- Na2Fe2Ti6O16 (freudenbergite): unit cell (lab-measured) a = 12.267 Å, b = 3.823 Å, c = 6.483 Å
- TiN (film, deposited at 420 C on steel): unit cell (lab-measured) a = 4.237 Å
- ScMnO3 (P63cm, hexagonal, LuMnO3 type): unit cell (lab-measured) a = 5.826 Å
- LiAlO2 (I41/amd, δ): unit cell (lab-measured) a = 3.887 Å, c = 8.3 Å
- Ni: unit cell (lab-measured) a = 3.517 Å
- Mg0.5AlSi2O6 (high-quartz type): unit cell (lab-measured) a = 5.171 Å, c = 5.343 Å
- RbH2PO4 (I-42d, paraelectric tetragonal, 5 K above Curie temperature, 150 K): unit cell (lab-measured) a = 7.586 Å, c = 7.254 Å
- CsPbI3 (γ, Pbnm setting): unit cell (lab-measured) a = 8.62 Å, b = 8.852 Å, c = 12.501 Å
- Pb3Bi (P63/mmc, A3): unit cell (lab-measured) a = 3.48 Å, c = 5.78 Å
- Mg2Al4Si5O18(H2O)0.5 (cordierite): unit cell (lab-measured) a = 17.079 Å, b = 9.73 Å, c = 9.356 Å
- ZrTe3 (ZrSe3 type, variant B): unit cell (lab-measured) a = 5.894 Å, b = 3.926 Å, c = 10.1 Å
- ThFeNi4 (P-3m1, powder, CaCu5 type variant, 300 K): unit cell (lab-measured) a = 4.979 Å, c = 4.034 Å
- Sm (P63/mmc, β): unit cell (lab-measured) a = 3.619 Å
- Ag3AuTe2 (petzite): unit cell (lab-measured) a = 10.38 Å
- Ba7Ga4Sb9: unit cell (lab-measured) a = 18.024 Å, b = 10.861 Å, c = 7.1 Å
- MgO (cubic): unit cell (lab-measured) a = 4.213 Å
- LiMgN (Fm-3m, anti-fluorite, Li and Mg disordered on F sites): unit cell (lab-measured) a = 4.97 Å
- TlBa1.9(Ca0.95Tl0.05)2Cu3O9 (P4/mmm, Tl-1223, 298 K): unit cell (lab-measured) a = 3.853 Å, c = 15.913 Å
- Sr0.5La0.3333TiO3 (Pm-3m, powder, perovskite, pseudocubic cell, octahedral tilting ignored): unit cell (lab-measured) a = 3.895 Å
- UO2(NO3)2(H2O)6 (orthorhombic): unit cell (lab-measured) a = 11.58 Å, b = 13.2 Å, c = 8.04 Å
- Na3Sb (hP8): unit cell (lab-measured) a = 5.37 Å
- Fe (Im-3m, α (bcc), 298 K): unit cell (lab-measured) a = 2.866 Å
- AgSc (Pm-3m, CsCl type, 298 K): unit cell (lab-measured) a = 3.412 Å
- Ti9O17 (β, triclinic, primitive cell, 298 K): unit cell (lab-measured) a = 5.527 Å, b = 7.141 Å, c = 22.279 Å